{"formula": "Cu3AsS4 (Pmn21, at 640 nm, enargite, R2, maximum, polarised)", "source": "measured", "reflectance [%]": 28.3}
{"formula": "Ag (at 1060 nm)", "source": "measured", "reflectance [%]": 98}
{"formula": "Pb5Sb4S11 (at 370 nm, boulangerite, mean over grains, unpolarised light, natural mineral)", "source": "measured", "reflectance [%]": 41.3}
{"formula": "Fe2Al5 (at 500 nm)", "source": "measured", "reflectance [%]": 49.3}